Experiments find that ZrSiO4 (zircon) has a density of 4670 kg/m³. Experiment gives Mg (273 to 573 K) a density of 1750 kg/m³. Experiments find that ZnS (wurtzite, 298 K) has a density of 4090 kg/m³. Experiments find that Cu (Fm-3m, fcc, solid at the melting point, 1356 K) has a density of 8380 kg/m³. Experiments find that Zn (500 K) has a density of 7000 kg/m³. Experiments find that Al (600 K) has a density of 2640 kg/m³. Experiments find that SnO2 (P42/mnm, rutile, theoretical (fully dense) density) has a density of 6980 kg/m³. Experiments find that H2O (ice, 273 K) has a density of 918 kg/m³. Experiments find that Fe80B20 (amorphous, annealed at 593 K for 7.2 ks) has a density of 7390 kg/m³. Experiment gives Pb3O4 (P42/mbc, minium) a density of 9100 kg/m³. Experiment gives CaSO4 (P6222, γ (soluble anhydrite), hexagonal, may retain under 0.05 H2O) a density of 2560 kg/m³. Experiments find that CaBr2(H2O)6 (297 K) has a density of 2190 kg/m³. Experiments find that Sm2Fe17N3 (R-3m, rhombohedral, Th2Zn17 type) has a density of 7680 kg/m³. Experiments find that CaH2 (orthorhombic, 298 K) has a density of 1900 kg/m³. Experiment gives PbS (cubic, 299 K) a density of 7500 kg/m³. Experiment gives SiO2 (amorphous, fused quartz fibre) a density of 2200 kg/m³.